Laboratory data

Experiment gives Sb2AsS2 (at 640 nm, pääkkönenite, R2, polished section, higher of two polarisations) a reflectance of 45.3 %. Experiment gives Cr (at 650 nm, polished surface, 293 K) a reflectance of 56.5 %. Experiment gives Au (at 10600 nm, listed for 9-11 um band) a reflectance of 97.7 %. Experiment gives Pb14As6S23 (at 546 nm, jordanite, natural mineral, least principal value) a reflectance of 36.3 %. Experiment gives Fe2O3 (maghemite, white light (3050 K source), relative to pyrite 54.5%, 298 K) a reflectance of 25 %. Experiments find that Au (film, at 500 nm, evaporated film, 298 K) has a reflectance of 48 %. Experiment gives SiO2 (at 10000 nm, quartz) a reflectance of 18 %. Experiment gives Te (at 400 nm, tellurium, R1 of bireflectance pair, polished section) a reflectance of 58 %. Experiment gives KBr (at 33000 nm, residual-ray band) a reflectance of 3.2 %. Experiment gives PbTe (at 486 nm, altaite, natural mineral, polished section) a reflectance of 69.7 %. Experiment gives MnFe2O4 (Fd-3m, at 546 nm, jacobsite, natural mineral, in air) a reflectance of 21.1 %. Experiment gives NiSbS (at 546 nm, ullmannite) a reflectance of 44.6 %. Experiment gives Fe3O4 (at 470 nm, magnetite) a reflectance of 20.6 %. Experiments find that Ir (at 1060 nm) has a reflectance of 79.4 %. Experiment gives Pd (film, at 200 nm, evaporated on glass, 293 K) a reflectance of 25 %. Experiment gives Al (film, at 5000 nm, evaporated) a reflectance of 97.7 %. Experiments find that CuAl2 (I4/mcm, at 640 nm, khatyrkite, R2 of polarised pair R1-R2, natural crystal with minor Zn) has a reflectance of 79.8 %. Experiments find that SiO2 (quartz, visible light) has a reflectance of 4.5 %. Experiments find that TiO2 (at 21000 nm, reststrahlen peak maximum, 298 K) has a reflectance of 91 %. Experiments find that Cu9Ag5HgS8 (at 440 nm, balkanite, R2, polished section) has a reflectance of 30.6 %. Experiment gives NiTe2 (P-3m1, at 580 nm, melonite, R2 of bireflectance pair, polished section) a reflectance of 60.1 %. Experiment gives Pd11Te2Se2 (Fd-3m, at 650 nm, miessiite) a reflectance of 56.82 %. Experiments find that Ag (at 1060 nm, 298 K) has a reflectance of 96 %. Experiment gives Au (at 546 nm, native gold) a reflectance of 71.5 %. Experiments find that Ni (at 1240 nm) has a reflectance of 75.3 %. Experiment gives PdCuBiS3 (Pnma, at 650 nm, malyshevite, R2 polarisation) a reflectance of 34.6 %. Experiment gives SiO2 ((001) face, at 589 nm, quartz) a reflectance of 4.58 %. Experiments find that Bi (at 11000 nm, cast) has a reflectance of 83.2 %. Experiments find that Au (at 589 nm) has a reflectance of 85 %. Experiment gives KCl (at 33000 nm, sylvite, residual-ray band) a reflectance of 1.6 %. Experiments find that Bi4TeS2 (R-3m, at 640 nm, joséite, R1, lower of two polarisations, natural mineral) has a reflectance of 56.2 %. Experiment gives Al (at 269.5 nm) a reflectance of 92.49 %.